Measured properties

- Tl2Ba2Ca3Cu4O12 (I4/mmm): unit cell (lab-measured) a = 3.856 Å, c = 42.051 Å